compound	Curie temperature (measured) [K]
Sc3In	6.1
Fe (monolayer, pseudomorphic (110) monolayer on W(110))	282
La0.7Sr0.2Ca0.05Li0.05MnO3	271
Ni0.82Fe0.18 (Fm-3m, fcc)	803
La0.992Mn0.992O3 (Pnma, orthorhombic perovskite, mixed ferromagnetic and antiferromagnetic order)	110
Co1.6Fe0.4P (approximate)	140
Co0.4Zn0.6Fe2O4 (ferrimagnetic Néel point)	322
Pr2Co7B3 (P6/mmm)	340
EuO (cubic)	69
Ni50.0Mn28.9Ga21.1 (austenite)	372
NpOs2	7.5
La0.8Sr0.2MnO3 (approximate value)	300
Tb (α')	219.5
Co2CrGa	488
Fe2O3 (ferromagnetic form)	893
NpCu2Si2 (I4/mmm, CeAl2Si2 type)	41
Nd3Fe24.5Cr4.5 (C2/m, powder)	413
TbN	43
Ni2MnGa	379
NdRu4P12 (polycrystal, filled skutterudite)	1.5
BaNi2Al1.72Fe14.28O27 (polycrystal, W-type)	710
La0.7Sr0.3MnO3	378
NdPt2 (Laves phase)	6.7
La0.9Ca0.1MnO3 (approximate)	160
ErAl2 (Fd-3m, C15)	14.5
Er (P63/mmc, hcp)	19.6
Fe93Zr7 (amorphous)	175
La0.5Ca0.5MnO3	225
Dy (P63/mmc, hcp, helical to ferromagnetic)	89
La0.7Ca0.3MnO3 (polycrystal)	218
CrTe	336
Co2FeGe (Fm-3m, L2_1)	1100